Reported measurements

composition, source, density [g/cm³]
Cu (specific gravity of native copper), experimental, 8.9
ZnGa2Te4 (tetragonal), experimental, 5.6